Laboratory data

According to lab measurements, HoB6 (cubic) has a unit cell of a = 4.095 Å. According to lab measurements, Sr3Ce(PO4)3 (I-43d, powder, eulytite) has a unit cell of a = 10.166 Å. According to lab measurements, Au0.057Ag0.943 has a unit cell of a = 4.079 Å. According to lab measurements, TlYS2 (R-3m, alpha-NaFeO2 type) has a unit cell of a = 4.04 Å, c = 22.47 Å.